Experiment gives Nb (intrinsic diffusion coefficient, for Mo) an activation energy of diffusion of 131 kcal/mol.
Experiments find that Pr (polycrystal, α, for Ag) has an activation energy of diffusion of 25 kcal/mol.
Experiments find that Bi2Se3 (for Sb, 633 to 813 K) has an activation energy of diffusion of 30 kcal/mol.
Experiment gives V (for N) an activation energy of diffusion of 35 kcal/mol.
Experiments find that Bi2Se3 (for Sn, 633 to 813 K) has an activation energy of diffusion of 9.5 kcal/mol.
Experiment gives Ni0.567Co0.433 (for Ni, 1436 to 1683 K) an activation energy of diffusion of 64 kcal/mol.
Experiment gives Pt0.745Cu0.255 (for Cu, 1371 to 1658 K) an activation energy of diffusion of 64 kcal/mol.
Experiment gives Tl (polycrystal, beta, for Ag, 503 to 583 K) an activation energy of diffusion of 12 kcal/mol.